Measured properties

- RbBa2GeS4Cl (monoclinic): monoclinic angle β (lab-measured) 90.118 °
- LiMnF4 (monoclinic, 298 K): monoclinic angle β (lab-measured) 113.24 °
- Te(OH)6((NH4)2H2P2O7)2 (P21/n setting): monoclinic angle β (lab-measured) 113.85 °
- RbPO3: monoclinic angle β (lab-measured) 96.3 °
- (Mg0.8Fe0.2)3(PO4)2 (sarcopside): monoclinic angle β (lab-measured) 90.8 °
- XeF(Sb2F11) (monoclinic): monoclinic angle β (lab-measured) 105.8 °
- NbAs2 (NbAs2 type): monoclinic angle β (lab-measured) 119.46 °
- OsPS (arsenopyrite type, 298 K): monoclinic angle β (lab-measured) 110.9 °